Measured properties

Zn (500 K) by measurement -> linear thermal expansion coefficient 31.9 10⁻⁶/K
Fe (bcc, 400 K) by measurement -> linear thermal expansion coefficient 13.2 10⁻⁶/K
La0.7Ca0.3CrO3 (orthorhombic perovskite, 298 to 1273 K) by measurement -> linear thermal expansion coefficient 11.9 10⁻⁶/K
SiO2 (amorphous, 173 to 473 K) by measurement -> linear thermal expansion coefficient 0.48 10⁻⁶/K
GeO2 (amorphous, glass, below Tg, 300 to 500 K) by measurement -> linear thermal expansion coefficient 7.7 10⁻⁶/K
Ti (mean value) by measurement -> linear thermal expansion coefficient 8.6 10⁻⁶/K
Hg (rhombohedral, in the basal plane, 85 to 194 K) by measurement -> linear thermal expansion coefficient 37.5 10⁻⁶/K
MgF2 (along a) by measurement -> linear thermal expansion coefficient 9.4 10⁻⁶/K
SiO2 (amorphous, SRM739 fused silica, 100 K) by measurement -> linear thermal expansion coefficient -0.53 10⁻⁶/K
BAs (cubic) by measurement -> linear thermal expansion coefficient 4.2 10⁻⁶/K
Be13Zr (600 K) by measurement -> linear thermal expansion coefficient 13.9 10⁻⁶/K
Ti (Im-3m, β (bcc), 1173 K) by measurement -> linear thermal expansion coefficient 11.5 10⁻⁶/K
Pu (β (monoclinic), along b, 406 to 475 K) by measurement -> linear thermal expansion coefficient 21 10⁻⁶/K
TiB2 (298 to 573 K) by measurement -> linear thermal expansion coefficient 6.6 10⁻⁶/K
Er (673 K) by measurement -> linear thermal expansion coefficient 11.5 10⁻⁶/K
Ti2AlN (polycrystal, 211 MAX phase) by measurement -> linear thermal expansion coefficient 8.8 10⁻⁶/K
LiAlSiO4 (β-eucryptite, average coefficient, in the basal plane) by measurement -> linear thermal expansion coefficient 8.2 10⁻⁶/K
Nb (polycrystal, 173 to 273 K) by measurement -> linear thermal expansion coefficient 6.9 10⁻⁶/K
Zn by measurement -> linear thermal expansion coefficient 30.5 10⁻⁶/K
Fe2TiO5 (along a) by measurement -> linear thermal expansion coefficient 10.9 10⁻⁶/K
I (along a, 293 K) by measurement -> linear thermal expansion coefficient 133 10⁻⁶/K
Cd (hexagonal) by measurement -> linear thermal expansion coefficient 29 10⁻⁶/K
ZrSi2 (mean, 298 to 1273 K) by measurement -> linear thermal expansion coefficient 7.6 10⁻⁶/K
Fe83B17 (amorphous, annealed) by measurement -> linear thermal expansion coefficient 0.3 10⁻⁶/K